NiFe2O4 (octahedral site, for Ni) | measured | ordered moment 2.2 μB
MnNi3 (ordered alloy, average Ni moment, for Ni) | measured | ordered moment 0.3 μB
FeTe (approximate value, slight excess Fe, for Fe) | measured | ordered moment 2 μB
Nd5Fe2B6 (Nd3 6c site, for Nd, 1.8 K) | measured | ordered moment 2.9 μB